## Li4GeS4 (orthorhombic)
Measured results
band gap: 4.1 eV

## GaP (F-43m, sphalerite, indirect, 300 K)
Measured results
band gap: 2.3 eV

## PbSe (Fm-3m, halite, 298 K)
Measured results
band gap: 0.3 eV

## Bi2Te3 (bulk)
Measured results
band gap: 0.2 eV

## Ga2O3
Measured results
band gap: 5.0 eV

## BiOCl (undoped)
Measured results
band gap: 3.2 eV

## GaAs (77 K)
Measured results
band gap: 1.5 eV

## CuAlSe2 (chalcopyrite)
Measured results
band gap: 2.7 eV